Measured properties

According to lab measurements, CuScS2 (mean metal-anion distance, for Sc-S) has a bond length of 2.6 Å.
In the laboratory, NdCo4B4 (P42/n, NdCo4B4 type, for B-B) shows a bond length of 1.81 Å.
According to lab measurements, Nb3Cl5O2 (mean, edge-bridging inner O, for Nb-O) has a bond length of 2.01 Å.
According to lab measurements, Cu (fcc, foil, reference value for EXAFS fit, for Cu-Cu) has a bond length of 2.56 Å.
According to lab measurements, NaAl2(AlSi3)O10(OH)2 (P3112, paragonite-3T, mean over tetrahedral site T(2), about Si0.53Al0.47, for (Si,Al)-O) has a bond length of 1.684 Å.
According to lab measurements, BaVS3 (BaNiO3 type, metal-metal distance along face-sharing chain, for V-V) has a bond length of 2.81 Å.
In the laboratory, ClF2AsF6 (monoclinic, terminal F in anion, for As-F) shows a bond length of 1.67 Å.
In the laboratory, Mg2SiO4 (Pnma, olivine, mean over the M2 octahedron, for Mg-O) shows a bond length of 2.129 Å.
According to lab measurements, Eu6Br(BO3)4 (P63mc, shortest, Eu2-O2, for Eu-O) has a bond length of 2.417 Å.
In the laboratory, PbPdF4 (I4/mcm, KBrF4 type, for Pd-F) shows a bond length of 1.96 Å.
According to lab measurements, PrCoO3 (perovskite, for Pr-O) has a bond length of 2.66 Å.
In the laboratory, PbO2 (rutile type, the four equal bonds of the octahedron, for Pb-O) shows a bond length of 2.167 Å.